Reported measurements

composition & method & unit cell \\
\hline
YbTe (Fm-3m, rock salt) & experiment & a = 6.375 Å \\
SmAuSn (P63/mmc, powder, CaIn2 type) & experiment & a = 4.67 Å, c = 7.48 Å \\
AlN (P63mc, film, wurtzite, c-plane epitaxial film on sapphire, slight compressive strain) & experiment & a = 3.111 Å \\
TlLaGeSe4 (orthorhombic) & experiment & a = 11.495 Å, b = 7.132 Å, c = 19.172 Å \\
Co5Si2B (I4/mcm) & experiment & a = 8.62 Å, c = 4.25 Å \\
Ga2Th (I41/amd, α-Si2Th type) & experiment & a = 4.247 Å, c = 14.701 Å \\
Mn15Si26 (I-42d, Nowotny chimney ladder) & experiment & c = 65.311 Å \\
CuTe (vulcanite) & experiment & b = 4.086 Å \\
Ca(Cr0.5W0.5)O3 (orthorhombic) & experiment & a = 5.47 Å, b = 7.7 Å, c = 5.35 Å \\
TlMo6O17 (P-3m1) & experiment & b = 5.543 Å \\
CsMnVF6 (cubic) & experiment & a = 10.57 Å \\
Ge0.375Pt0.625O2 (powder, orthorhombic CaCl2 type) & experiment & a = 4.437 Å, b = 4.514 Å, c = 3.033 Å \\
Cu1.1Fe1.2S2 (putoranite, cubic) & experiment & a = 5.3 Å \\
Nd3S4 (I-43d, Th3P4 type) & experiment & a = 8.524 Å \\
Li2NiF4 (powder, cubic) & experiment & a = 8.313 Å \\
Pb5(PO4)3OH (P63/m, apatite) & experiment & a = 9.879 Å, c = 7.434 Å \\
La3.6Ba2.4Cu2O10 (P4/mbm, powder, 298 K) & experiment & a = 6.865 Å, c = 5.87 Å \\
ZrP2O7 (K6_1 type, cubic) & experiment & a = 8.22 Å \\
(Y0.96Tb0.035Eu0.005)2O3 (film, cubic, approximate, [111]-oriented film on quartz) & experiment & a = 10.664 Å \\
Na4SnS4 (P-421c, tetragonal) & experiment & a = 7.837 Å, c = 6.95 Å \\
N2 (Pa-3, α-N, stable below 20 K) & experiment & a = 5.659 Å \\
Na2Ti2As2O (I4/mmm, powder, anti-K2NiF4 type, 280 K) & experiment & a = 4.079 Å, c = 15.316 Å \\
NaCrO2 (R-3m, α-NaFeO2 type) & experiment & a = 2.968 Å, c = 15.94 Å \\
NaPb3 (cubic) & experiment & a = 4.88 Å \\